{"formula": "GaN (zincblende, direct, 300 K)", "source": "experimental", "band gap [eV]": 3.2}
{"formula": "Al0.51In0.49P", "source": "experimental", "band gap [eV]": 2.45}